Reported measurements

Task: give the experimental result for GeO2 (amorphous, Ge 3d, for Ge).
Answer: core-level binding energy 32.7 eV

Task: give the experimental result for MnO2 (2p3/2, for Mn).
Answer: core-level binding energy 641.9 eV

Q: What core-level binding energy has been measured for Os (4s (N1), relative to Fermi level, for Os)?
A: 655 eV.

Q: What core-level binding energy has been measured for YBa2Cu3O7 (ceramic, 5p, deeper line of pair, oxygen content not exactly stated, for Ba)?
A: 16 eV.

Q: What core-level binding energy has been measured for Po (5s, for Po)?
A: 177 eV.

Task: give the experimental result for Fe3O4 (magnetite, 2p3/2, Fe2+ component, for Fe).
Answer: core-level binding energy 709.8 eV

Q: What core-level binding energy has been measured for Ag (4p1/2, for Ag)?
A: 62 eV.

Task: give the experimental result for Eu (5p, doublet not resolved, for Eu).
Answer: core-level binding energy 22 eV

Task: give the experimental result for As (3d5/2, for As).
Answer: core-level binding energy 41.5 eV

Task: give the experimental result for C2F (graphite fluoride (C2F)n, 1s, higher of two peaks, referenced to graphite C 1s 284.2 eV, for C).
Answer: core-level binding energy 290.4 eV

Task: give the experimental result for Nd2O3 (5s, for Nd).
Answer: core-level binding energy 41 eV

Task: give the experimental result for C (polycrystal, diamond, 1s, heavily boron-doped, hydrogen-terminated, sp3 main component, for C).
Answer: core-level binding energy 284.2 eV